Reported measurements

Measurements on K3UF7 (I41/a, tetragonal, slowly cooled from melt) yield a unit cell of a = 9.22 Å, c = 18.34 Å. Measurements on Y2ZrS5 (orthorhombic) yield a unit cell of a = 11.496 Å, b = 7.226 Å, c = 7.729 Å. By experiment, one obtains for Na3NbO4 (monoclinic) a unit cell of a = 11.095 Å. By experiment, one obtains for Ga3PO7 (trigonal) a unit cell of a = 7.885 Å, c = 6.727 Å. By experiment, one obtains for Ba4Ga4GeSe12 (tetragonal) a unit cell of a = 13.547 Å, c = 6.492 Å. By experiment, one obtains for HgO (montroydite, synthetic) a unit cell of a = 6.613 Å, b = 3.513 Å, c = 5.504 Å. Measurements on Rb2CoF4 (tetragonal) yield a unit cell of a = 4.135 Å, c = 13.67 Å. Measurements on LiNdP4O12 (monoclinic, pseudo-orthorhombic cell) yield a unit cell of a = 9.844 Å, b = 7.008 Å, c = 13.25 Å. By experiment, one obtains for Mn0.55Al0.45 (polycrystal, body-centered tetragonal, metastable phase, nominal composition) a unit cell of a = 2.78 Å, c = 3.58 Å. By experiment, one obtains for SiC (β (cubic)) a unit cell of a = 4.358 Å. Measurements on LaB4 (tetragonal) yield a unit cell of a = 7.3 Å, c = 4.17 Å. By experiment, one obtains for VCl3 (R-3, BiI3 type) a unit cell of c = 17.34 Å. By experiment, one obtains for YSi2 (alpha-GdSi2 type) a unit cell of a = 4.052 Å, b = 3.954 Å, c = 13.36 Å. Measurements on Mn1.08Bi (P63/mmc, high-temperature phase (HTP)) yield a unit cell of c = 6 Å. Measurements on Ta2N (P63/mmc, hexagonal) yield a unit cell of a = 3.045 Å, c = 4.914 Å. By experiment, one obtains for Tl2LiFeF6 (R-3m, 12L elpasolite, Cs2NaCrF6 type, metastable high-pressure form) a unit cell of a = 5.925 Å, c = 29.05 Å. By experiment, one obtains for La2LiGe6 (La2AlGe6 type) a unit cell of a = 8.362 Å, b = 8.864 Å, c = 10.838 Å. By experiment, one obtains for LaGa0.92Sn0.08Sb2 (SmGaSb2 type) a unit cell of a = 4.392 Å, b = 22.93 Å, c = 4.414 Å. Measurements on CoKP3O9 (benitoite type) yield a unit cell of a = 6.637 Å, c = 9.795 Å. Measurements on Dy13Zn58 (P63mc, Gd13Zn58 type) yield a unit cell of a = 14.24 Å, c = 13.99 Å. By experiment, one obtains for BaBi0.15Pb0.85O3 (ceramic, perovskite, pseudo-monoclinic cell, pseudo-monoclinic perovskite subcell, a = c, 293 K) a unit cell of a = 4.277 Å, b = 4.263 Å, c = 4.277 Å. Measurements on LaNi4AlH4.3 (P6/mmm, CaCu5 type) yield a unit cell of a = 5.319 Å, c = 4.235 Å. Measurements on CoSbS (marcasite type, ordered, mineral costibite, 298 K) yield a unit cell of b = 5.852 Å. By experiment, one obtains for SiO2 (keatite, 298 K) a unit cell of a = 7.456 Å, c = 8.604 Å.